| compound | static permittivity, measured |
|---|---|
| Mg2SiO4 (ceramic, forsterite, at 1 MHz, substrate ceramic) | 6 |
| Ta2O5 (amorphous, film, anodic oxide on Ta) | 25 |
| MgWO4 (tensor component eps22, 5 to 500 kHz, along b, 298 K) | 18 |
| TiO2 (film, at 1 kHz, anodized) | 50 |